Values from experiment

- SiO2 (α-quartz, 298 K): longitudinal speed of sound (measured) 6.05 km/s
- Al (at 5 MHz): longitudinal speed of sound (measured) 6.32 km/s
- KCl (Fm-3m, rock salt, Hill average from single-crystal elastic constants, 295 K): longitudinal speed of sound (measured) 3.945 km/s
- Al2O3 (R-3c, corundum, isotropic average from elastic moduli, 298 K): longitudinal speed of sound (measured) 10.83 km/s
- Na2Al2Si3O10(H2O)2 (natrolite, along [010]): longitudinal speed of sound (measured) 5.35 km/s
- Mg2SiO4 (Fd-3m, ringwoodite (γ), isotropic aggregate average): longitudinal speed of sound (measured) 9.79 km/s
- CdSe (hexagonal, along [100], 293 K): longitudinal speed of sound (measured) 3.63 km/s
- NaClO3 (along [111], 293 K): longitudinal speed of sound (measured) 4.09 km/s
- Zn (isotropic solid, 293 K): longitudinal speed of sound (measured) 4.17 km/s
- As2Se3 (amorphous, 290 K): longitudinal speed of sound (measured) 2.23 km/s
- Al2O3 (R-3c, corundum): longitudinal speed of sound (measured) 10.83 km/s
- TiC (ceramic, 96% dense): longitudinal speed of sound (measured) 10.09 km/s
- NaCl (isotropic average from single-crystal constants, 300 K): longitudinal speed of sound (measured) 4.56 km/s
- Y3Fe5O12 (along [001]): longitudinal speed of sound (measured) 7.21 km/s
- CaAl2Si2O8 (anorthite): longitudinal speed of sound (measured) 7.21 km/s
- KH2PO4 (tetragonal, along c, 293 K): longitudinal speed of sound (measured) 4.86 km/s
- KCoF3 (Pm-3m, perovskite, Hill average of measured single-crystal constants, 298 K): longitudinal speed of sound (measured) 5.752 km/s
- HIO3 (α, along a): longitudinal speed of sound (measured) 3.65 km/s
- CaMg(CO3)2 (dolomite): longitudinal speed of sound (measured) 7.05 km/s
- KAlSi3O8 (orthoclase, 298 K): longitudinal speed of sound (measured) 5.9 km/s
- Ca0.07Ba0.23Co3.95Ni0.05Sb12 (Im-3, polycrystal, filled skutterudite, 96% dense, ball milled and hot pressed, 298 K): longitudinal speed of sound (measured) 4.52 km/s
- BeO (P63mc, wurtzite, Hill average of single-crystal elastic constants, 298 K): longitudinal speed of sound (measured) 12.157 km/s
- Au (quasi-isotropic, 298 K): longitudinal speed of sound (measured) 3.291 km/s
- KCoF3 (Pm-3m, cubic perovskite, isotropic Hill average of measured single-crystal elastic constants, 298 K): longitudinal speed of sound (measured) 5.786 km/s
- TiBe12 (ceramic): longitudinal speed of sound (measured) 11.6 km/s
- Sc: longitudinal speed of sound (measured) 5.57 km/s
- MnSi (along [100], 6.5 K): longitudinal speed of sound (measured) 7.4 km/s
- Nb3Al (polycrystal, 300 K): longitudinal speed of sound (measured) 5.76 km/s
- Ir (quasi-isotropic, 298 K): longitudinal speed of sound (measured) 5.444 km/s
- Si (along [100], 300 K): longitudinal speed of sound (measured) 8.4 km/s
- Na2Al2Si3O10(H2O)2 (natrolite, along [001]): longitudinal speed of sound (measured) 7.8 km/s
- Zr0.97Y0.06O2.03 (ceramic, tetragonal, under 0.6% voids): longitudinal speed of sound (measured) 7.07 km/s